Experimental results

As measured, YB4 is found to have a Seebeck coefficient of -7.2 μV/K.

As measured, Bi is found to have a Seebeck coefficient of -75 μV/K.

Yb0.1Co4Sb12 (2e+20 carriers per cm³, filled skutterudite, nominal filling, 7.6% void occupancy found) was studied experimentally, and its Seebeck coefficient equals -177 μV/K.

Ta5Ge3 (α) was studied experimentally, and its Seebeck coefficient equals -9.3 μV/K.

As measured, ZrGe2 is found to have a Seebeck coefficient of -5.6 μV/K.

As measured, Si (film, 1e+19 carriers per cm³, n-type polysilicon, P-doped, density is donor concentration) is found to have a Seebeck coefficient of -525 μV/K.

As measured, Cr (1000 K) is found to have a Seebeck coefficient of 17.9 μV/K.

As measured, Ag (673 K) is found to have a Seebeck coefficient of 4.07 μV/K.

Ce3Pd20Si6 (Fm-3m, approximate maximum, somewhat above 20 K) was studied experimentally, and its Seebeck coefficient equals 45 μV/K.

Zn (in the basal plane, 473 K) was studied experimentally, and its Seebeck coefficient equals 5 μV/K.

As measured, Tl2SnTe5 (I4/mcm, 2.8e+19 carriers per cm³, tetragonal, p-type, undoped, 298 K) is found to have a Seebeck coefficient of 210 μV/K.

As measured, Bi2S3 (polycrystal, 4.8e+19 carriers per cm³, n-type, doped with 1.5 mol% PbBr2, contains nanoprecipitates, 298 K) is found to have a Seebeck coefficient of -161.3 μV/K.

As measured, Lu (100 K) is found to have a Seebeck coefficient of -6.9 μV/K.

As measured, Pb (200 K) is found to have a Seebeck coefficient of -0.834 μV/K.

As measured, Na is found to have a Seebeck coefficient of -7 μV/K.

Rb (273 K) was studied experimentally, and its Seebeck coefficient equals -9.5 μV/K.